Laboratory data

- Cu2SnS3 (300 K): thermal conductivity (lab-measured) 3 W/(m K)
- CrB2 (ceramic, pressed and sintered, 298 K): thermal conductivity (lab-measured) 22 W/(m K)
- Fe (polycrystal, annealed, 298 K): thermal conductivity (lab-measured) 80 W/(m K)
- Mn3B4: thermal conductivity (lab-measured) 8.6 W/(m K)